Experimental results

LiNbO3 (along c, 400 K) was studied experimentally, and its linear thermal expansion coefficient equals 2 10⁻⁶/K.
LaCrO3 (298 to 1273 K) was studied experimentally, and its linear thermal expansion coefficient equals 7.7 10⁻⁶/K.
(ZrO2)0.9(Sc2O3)0.1 (ceramic, 300 to 1273 K) was studied experimentally, and its linear thermal expansion coefficient equals 10.9 10⁻⁶/K.
As measured, Cu (fcc, 273 to 373 K) is found to have a linear thermal expansion coefficient of 17 10⁻⁶/K.
Nb (polycrystal, annealed, 1273 K) was studied experimentally, and its linear thermal expansion coefficient equals 8.5 10⁻⁶/K.
As measured, Al (773 K) is found to have a linear thermal expansion coefficient of 30 10⁻⁶/K.
As measured, LaB6 (stoichiometric, 298 K) is found to have a linear thermal expansion coefficient of 7.22 10⁻⁶/K.
As measured, LiAlSiO4 (high eucryptite, along c) is found to have a linear thermal expansion coefficient of -17.6 10⁻⁶/K.
As measured, BaGdCo2O6 (double perovskite, oxygen-deficient (O6-delta), high-temperature range, may include chemical expansion, 773 to 1173 K) is found to have a linear thermal expansion coefficient of 16.8 10⁻⁶/K.
Sn (273 to 373 K) was studied experimentally, and its linear thermal expansion coefficient equals 22.2 10⁻⁶/K.
As measured, CoMn2O4 (spinel, mean value) is found to have a linear thermal expansion coefficient of 7 10⁻⁶/K.
As measured, Cu0.854Zn0.146 (15 wt% Zn) is found to have a linear thermal expansion coefficient of 18.5 10⁻⁶/K.
Bi (approximate value, 298 K) was studied experimentally, and its linear thermal expansion coefficient equals 13 10⁻⁶/K.
BeAl2O4 (chrysoberyl, along obtuse bisector of optic axes, 313 K) was studied experimentally, and its linear thermal expansion coefficient equals 6.01 10⁻⁶/K.
Sr (fcc, 293 K) was studied experimentally, and its linear thermal expansion coefficient equals 22.5 10⁻⁶/K.
Si3N4 (298 to 1773 K) was studied experimentally, and its linear thermal expansion coefficient equals 3.66 10⁻⁶/K.
Pt (at STP) was studied experimentally, and its linear thermal expansion coefficient equals 9 10⁻⁶/K.
Pu2O3 (β (A), La2O3 type hexagonal, along a, 298 to 573 K) was studied experimentally, and its linear thermal expansion coefficient equals 6 10⁻⁶/K.
CaZr4P6O24 (mean linear, anisotropic compound, 298 to 773 K) was studied experimentally, and its linear thermal expansion coefficient equals -0.16 10⁻⁶/K.
As measured, PbS (Fm-3m, polycrystal, B1, bulk coarse-grained, approximate value, 293 K) is found to have a linear thermal expansion coefficient of 21 10⁻⁶/K.
Sn (commercially pure, 298 K) was studied experimentally, and its linear thermal expansion coefficient equals 23.8 10⁻⁶/K.
As measured, YAlO3 (orthorhombic perovskite, along a) is found to have a linear thermal expansion coefficient of 9.5 10⁻⁶/K.
CuInSe2 was studied experimentally, and its linear thermal expansion coefficient equals 6.6 10⁻⁶/K.
As measured, Pu (α, mean of three perpendicular directions, 294 to 377 K) is found to have a linear thermal expansion coefficient of 56 10⁻⁶/K.